Experimental results

composition, source, extinction coefficient
"Au (film, at 400 nm, thick annealed film)", experimental, 1.9
InAs (at 400 nm), experimental, 2
"Te (at 488 nm, along c)", experimental, 4.8
PbSe (at 25000 nm), experimental, 0.018
"Bi (at 589.3 nm, bulk metal)", experimental, 3.7
Au (at 950 nm), experimental, 6.1
Cu (at 2480 nm), experimental, 18
"MgF2 (at 60 nm, along c)", experimental, 0.61
Ge (at 1240 nm), experimental, 0.081
"Sc2O3 (film, at 248 nm)", experimental, 0.002
"Cu2ZnSnS4 (at 590.4 nm, 300 K)", experimental, 0.34
Cu (at 650 nm), experimental, 3.9
Al (at 3000 nm), experimental, 31
Ni (at 435.8 nm), experimental, 2.6
ZnS (at 104.8 nm), experimental, 0.75
"SiO (amorphous, at 632 nm, 298 K)", experimental, 0.005
Mn (at 495.9 nm), experimental, 3.1
"Pb (Fm-3m, at 589 nm, fcc, yellow light)", experimental, 3.5
Cr (at 124 nm), experimental, 0.73
"TiSi2 (at 1549.8 nm, C54, along b)", experimental, 4
"Sn (at 589.3 nm, bulk tin)", experimental, 5.3
"MoO3 (film, at 700 nm, CVD on Si at 200 °C, effective value)", experimental, 0.056
"Cr (film, at 301 nm)", experimental, 2.3
Al (at 546 nm), experimental, 6
"Au (at 750 nm, bulk metal)", experimental, 4.4
Au (at 459.2 nm), experimental, 1.8
"TiO2 (at 10600 nm, 298 K)", experimental, 0.07
"TiSi2 (at 6199 nm, C54, along a)", experimental, 21
"CdS (film, at 515 nm, evaporated, absorption only)", experimental, 0.0029
"Bi (at 30.99 nm, 298 K)", experimental, 0.13
"Al (film, at 220 nm, 298 K)", experimental, 2.4
"Sn (film, at 730 nm, 78 K)", experimental, 6.2